Reported measurements

Researchers measured CdGeP2 (I-42d, at 2000 nm, chalcopyrite, along c) and found that its refractive index is 3.2406. When K2Cr2O7 (at 670 nm, triclinic, middle principal value) is measured, the refractive index is 1.7209. When Ba2NaNb5O15 (at 488 nm, least principal value, 293 K) is measured, the refractive index is 2.273. When Al2O3 (at 589 nm, corundum, synthetic, vanadium-doped, along c) is measured, the refractive index is 1.762. Researchers measured Co3(AsO4)2(H2O)8 (C2/m, at 589 nm, erythrite, least principal value) and found that its refractive index is 1.626. When ZrO2 (film, at 500 nm, evaporated film, typically not fully dense) is measured, the refractive index is 2.05. Researchers measured CeO2 (film, at 550 nm, ion-beam-assisted deposition, unheated substrate) and found that its refractive index is 2.4. Researchers measured SnO2 (P42/mnm, at 589 nm, cassiterite, mean of the principal indices) and found that its refractive index is 2.029. Researchers measured MgF2 (P42/mnm, at 589 nm, sellaite, average over directions) and found that its refractive index is 1.382. Researchers measured NiCO3 (R-3c, at 589 nm, calcite type, along c) and found that its refractive index is 1.721. When GeS2 (at 589 nm, middle principal value) is measured, the refractive index is 1.95. Researchers measured KCa4F(Si4O10)2(H2O)8 (at 589 nm, apophyllite, along c) and found that its refractive index is 1.5365. When LiRbPt(CN)4(H2O)3 (at 589 nm, middle principal value) is measured, the refractive index is 1.6233. Researchers measured NaAlSi2O6 (C2/c, at 589 nm, jadeite, natural mineral with minor Ca, Mg, Fe, middle principal value) and found that its refractive index is 1.645. Researchers measured Al3(UO2)4(PO4)4(OH)5(H2O)5 (at 589 nm, triangulite, greatest principal value) and found that its refractive index is 1.704. Researchers measured CaHAsO4(H2O)2 (at 589 nm, pharmacolite, single listed value) and found that its refractive index is 1.589.